Experimental results

By experiment, one obtains for LiClO4(H2O)3 a melting point of 93 °C. Measurements on CsVF4 (incongruent) yield a melting point of 885 °C. By experiment, one obtains for ThO2 (cubic) a melting point of 3350 °C. By experiment, one obtains for NH4HF2 (solid) a melting point of 126 °C. By experiment, one obtains for Pd3Be a melting point of 960 °C. Measurements on USi3 (cubic, incongruent (peritectic), approximate) yield a melting point of 1515 °C. Measurements on CsMn4Cl9 (incongruent) yield a melting point of 537 °C. By experiment, one obtains for Mo a melting point of 2615 °C.